Laboratory data

| formula | formation enthalpy [kJ/mol], lab-measured |
|---|---|
| Sn (Fd-3m, grey, relative to white tin, 298 K) | -2.1 |
| Ag9TlTe5 (298 K) | -202 |
| P (amorphous, red, 298 K) | -7.5 |
| Ni3Ti | -140 |
| MnSO4(H2O)4 (monoclinic, 298 K) | -2260 |
| MgO (macrocrystal, 298 K) | -602 |
| MnSi (P213, B20, 298.15 K) | -78 |
| P (red, triclinic, relative to white P, 298.15 K) | -18 |
| SmCl3(H2O)6 (298 K) | -2870 |
| ThC (Fm-3m, NaCl type) | -125 |
| CaCl2 (298 K) | -796 |
| Sn (Fd-3m, grey tin, 298.15 K) | -2.2 |
| ZnSiP2 | -124 |
| Na2CrO4 (298 K) | -1340 |
| NiI2 (trigonal, 298 K) | -90 |
| HgO (298 K) | -91 |
| HBO2 (298 K) | -789 |
| Na2TiO3 (298 K) | -1590 |
| TaSi2 (298 K) | -116 |
| B2S3 (298 K) | -252 |
| CuO (monoclinic) | -157 |
| CaWO4 (I41/a, scheelite, 298.15 K) | -1650 |
| Sb2O3 (298 K) | -709 |
| EuBr3 (298 K) | -779 |
| GaF3 (R-3c, 298.15 K) | -1170 |
| MoO3 (298 K) | -745 |
| HgSe (F-43m, sphalerite, 298 K) | -59 |
| C (diamond, from graphite) | 1.9 |
| MgAl2O4 (cubic) | -2320 |
| Tl2O3 (cubic, 298 K) | -411 |
| BeCl2 (298 K) | -491 |
| Mg3(AsO4)2 (298.15 K) | -3060 |